Measured properties

compound, source, density [kg/m³]
"Sb (α, 293 K)", measured, 6684
"Ca4Al2O6Cl2(H2O)10 (β, AFm)", measured, 2090
Pb3O4 (293 K), measured, 9070
"BaFe12O19 (P63/mmc, magnetoplumbite, theoretical density from X-ray cell, 298 K)", measured, 5330
"H2 (solid, solid at low temperature)", measured, 89
Fe3O4 (magnetite), measured, 5201
Gd2(WO4)3 (C2/c), measured, 7470
"Ag (approximate average, 293 K)", measured, 10500
"Al (polycrystal, 99% pure, annealed, 293 K)", measured, 2710
Mg1.854Fe0.144SiO4 (olivine), measured, 3311
"H2O (ice, solid (ice))", measured, 917
"Mg2SiO4 (Fd-3m, spinel)", measured, 3549
"Ni (99.6% Ni, 298 K)", measured, 8890
"HfN (Fm-3m, rock salt)", measured, 13840
Na2CO3 (373 K), measured, 2510
Na2CO3 (323 to 373 K), measured, 2510
In2TiO5 (Pnma), measured, 6280
In2Si2O7 (C2/m), measured, 5112
Ir (1000 K), measured, 22160
"Mn3O4 (tetragonal, 293 K)", measured, 4856
Gd0.25Co0.75 (amorphous), measured, 7800
Mo2B5 (rhombohedral/hexagonal), measured, 7480
"NH4SCN (monoclinic, 298 K)", measured, 1305
"UO2 (fcc, theoretical density, 298 K)", measured, 10960